Q: What superconducting temperature has been measured for TiO (nearly stoichiometric)?
A: 2.3 K.

Task: give the experimental result for Rb2CsC60 (maximum value).
Answer: superconducting temperature 31 K

Q: What superconducting temperature has been measured for LaIrP (I41md)?
A: 5.3 K.

Task: give the experimental result for Th (approximate value).
Answer: superconducting temperature 1.36 K

Q: What superconducting temperature has been measured for CaPt3P (P4/nmm, antiperovskite-based tetragonal)?
A: 6.6 K.

Q: What superconducting temperature has been measured for TlCa2Ba2Cu3O9 (primitive tetragonal)?
A: 115 K.

Task: give the experimental result for AuPb2.
Answer: superconducting temperature 3.15 K

Task: give the experimental result for Zn (hexagonal).
Answer: superconducting temperature 0.9 K